Reported measurements

compound & method & unit cell \\
\hline
Nd0.4Y0.6MnO3 (powder, orthorhombic perovskite, Pbnm, 1.4 wt% hexagonal phase present, 300 K) & experiment & a = 5.33 Å, b = 5.86 Å, c = 7.44 Å \\
Tb2NiB10 (298 K) & experiment & a = 5.56 Å, b = 11.11 Å, c = 4.15 Å \\
Rh3Si4 (Rh3Si4 type) & experiment & a = 18.82 Å, b = 3.61 Å, c = 5.8 Å \\
Ca0.871Mg0.129CO3 (R-3c, calcite, biogenic magnesian calcite) & experiment & a = 4.94 Å, c = 16.83 Å \\
Cu2SnS3 (monoclinic) & experiment & b = 11.53 Å \\
Tl2SnCl6 (Fm-3m, K2PtCl6 type) & experiment & a = 9.97 Å \\
MgGa0.8Fe1.2O4 (Fd-3m, polycrystal, spinel, quenched) & experiment & a = 8.32 Å \\
PrCd3 (Fm-3m, BiF3 (D0_3) type, structure type presumed) & experiment & a = 7.2 Å \\
PbFe0.5Ta0.5O3 (perovskite, cubic or pseudocubic cell) & experiment & a = 4.01 Å \\
Na2KSb (Fm-3m, film, DO3 type, cubic) & experiment & a = 7.74 Å \\
CaKP3O9 (benitoite type) & experiment & a = 6.79 Å, c = 10.34 Å \\
K4P4O12(H2O)4 (I-4) & experiment & a = 9.06 Å, c = 10.28 Å \\
Nb4Zn2C1.5 (Fd-3m, η-carbide type, approximate carbon content) & experiment & a = 11.74 Å \\
Se (orthorhombic (Se7 rings)) & experiment & a = 26.32 Å, b = 6.88 Å, c = 4.34 Å \\
Al9Mn3Si (P63/mmc, β (hP26)) & experiment & a = 7.51 Å, c = 7.75 Å \\
U (Im-3m, γ (bcc), 1048 to 1405 K) & experiment & a = 3.53 Å \\